| compound | bond length [Å], experimental |
|---|---|
| NaAlSi2O6 (jadeite, shortest pair in AlO6 octahedron, for Al-O) | 1.856 |
| Te (α, two short intrachain bonds, for Te-Te) | 2.83 |